| compound | band gap [eV], experimental |
|---|---|
| SnS2 (n-type) | 2.2 |
| GaSb (direct, at 0 K, 0 K) | 0.81 |
| Te (P3121, 298 K) | 0.33 |
| CdTe (direct) | 1.6 |
| In2Te3 (zinc blende) | 1.12 |
| FeS (p-type) | 0.1 |
| RbAg4I5 (α, direct, wavelength-modulated absorption and reflectance, 298 K) | 3.3 |
| Cs2HgSn3Se8 (orthorhombic) | 1.96 |
| Si (approximate, 298 K) | 1.12 |
| Si (high purity, 0 K) | 1.17 |
| Se (R-3, rhombohedral (Se6 rings)) | 1.9 |
| Ru2Ge3 (orthorhombic, resistivity vs temperature) | 0.52 |
| CsI (Pm-3m, B2 (CsCl-type)) | 6.3 |
| KSb | 0.9 |
| CdS (direct) | 2.41 |
| Cu2O | 2.14 |
| PbTe | 0.3 |
| In0.78Ga0.22As (film, undoped, lattice-mismatched film) | 0.5 |
| Pb2P2S6 | 2.57 |
| BaTiO3 (tetragonal, 298 K) | 3.26 |
| ZnSiP2 (chalcopyrite) | 2.07 |
| BN (hexagonal, approximate value) | 5.76 |
| AlSb (zincblende, indirect, 0 K) | 1.68 |
| In0.55Ga0.45As | 0.75 |
| Ga0.5In0.5P (film, direct, disordered epilayer (sample D), PL peak, photoluminescence, 298 K) | 1.9 |
| Si3N4 (amorphous, film, photoemission) | 5.1 |
| CaF2 (approximate value) | 12.0 |
| GaAs (direct, mainly room-temperature values) | 1.43 |
| InOOH | 3.7 |
| InAs (0 K value from Varshni fit, 0 K) | 0.41 |
| PbS (direct, 0 K) | 0.29 |
| SiC (3C, 77 K) | 2.39 |